Measured properties

Q: What ferroelectric Curie temperature has been measured for BaBi8Ti7O27 (ceramic, stoichiometric)?
A: 490 °C.

Task: give the experimental result for Pb0.75Ba0.25Nb2O6 (ceramic, 98.5% dense).
Answer: ferroelectric Curie temperature 363 °C

Task: give the experimental result for Ba0.6Sr0.4TiO3.
Answer: ferroelectric Curie temperature 0 °C

Q: What ferroelectric Curie temperature has been measured for Pb(Zr0.52Ti0.48)O3 (film, polycrystalline, RF sputtered, target composition)?
A: 325 °C.

Task: give the experimental result for Ba0.6Sr0.2Ca0.2Nb2O6.
Answer: ferroelectric Curie temperature 194 °C

Q: What ferroelectric Curie temperature has been measured for PbZr0.95Ti0.05O3 (film, rhombohedral, 350 nm thick film)?
A: 225 °C.

Task: give the experimental result for PbYb0.25Nb0.25Ti0.5O3 (perovskite, near morphotropic phase boundary, composition approximate).
Answer: ferroelectric Curie temperature 360 °C

Task: give the experimental result for (BiFeO3)0.71(BaTiO3)0.29 (ceramic).
Answer: ferroelectric Curie temperature 531 °C

Q: What ferroelectric Curie temperature has been measured for PbZr0.95Ti0.05O3 (film, approximate, 350 nm film, rhombohedral ferroelectric below)?
A: 225 °C.

Q: What ferroelectric Curie temperature has been measured for BaTiO3 (bulk material)?
A: 130 °C.

Q: What ferroelectric Curie temperature has been measured for K0.4675Na0.4675Li0.065NbO3 (ceramic)?
A: 450 °C.

Q: What ferroelectric Curie temperature has been measured for Pb(Mg0.3333Nb0.6667)0.67Ti0.33O3 (ceramic, perovskite)?
A: 160 °C.

Task: give the experimental result for BaTi0.89Sn0.11O3 (ceramic, R-O-T-C phase convergence).
Answer: ferroelectric Curie temperature 40 °C

Q: What ferroelectric Curie temperature has been measured for CsGeCl3 (perovskite)?
A: 155 °C.

Q: What ferroelectric Curie temperature has been measured for PbMg0.2867Nb0.5733Ti0.14O3 (ceramic)?
A: 45 °C.

Task: give the experimental result for BaTiO3 (ceramic, approximate, undoped).
Answer: ferroelectric Curie temperature 120 °C